Measured properties

- Mg2Cu6Al5 (Pm-3, D8_c (Mg2Cu6Al5 type)): unit cell (experimental) a = 8.31 Å
- Nd1.85Ba1.15Cu3O7 (orthorhombic Nd123 solid solution, subcell value, true a is doubled; as-grown, oxygen content nominal): unit cell (experimental) a = 3.88 Å
- Pb2Sr2YCu3O8 (powder): unit cell (experimental) a = 5.39 Å, b = 5.43 Å, c = 15.73 Å
- SmNiO3 (film, perovskite, pseudocubic, out-of-plane, compressively strained epitaxial film on LaAlO3): unit cell (experimental) a = 3.82 Å
- Cu2S (hi-chalcocite (II), hexagonal, 425 K): unit cell (experimental) a = 3.96 Å, c = 6.72 Å
- Fe3Se4 (I2/m setting): unit cell (experimental) a = 6.19 Å, b = 3.52 Å, c = 11.29 Å
- Nd3Co8Ni5B2 (P6/mmm, 298 K): unit cell (experimental) a = 5.06 Å, c = 10.89 Å
- ZnS (P63mc, wurtzite, artificial material): unit cell (experimental) a = 3.81 Å, c = 6.23 Å
- Ce2O3 (P-3m1, D5_2 type, trigonal): unit cell (experimental) a = 3.88 Å, c = 6.06 Å
- NiS (P63/mmc, B8, high-temperature modification): unit cell (experimental) a = 3.43 Å, c = 5.33 Å
- FePt (P4/mmm, L1_0 (ordered fct)): unit cell (experimental) c = 3.73 Å
- Sn2Co3S1.6Se0.4 (rhombohedral): unit cell (experimental) a = 5.38 Å, c = 13.31 Å
- OsSbS (arsenopyrite type, 298 K): unit cell (experimental) c = 6.22 Å
- PrCd2 (hexagonal, CeCd2 type): unit cell (experimental) a = 5.04 Å, c = 3.47 Å
- AlB2 (hexagonal): unit cell (experimental) a = 3 Å, c = 3.25 Å
- Lu9.333(SiO4)6O2 (P63/m): unit cell (experimental) a = 9.26 Å, c = 6.62 Å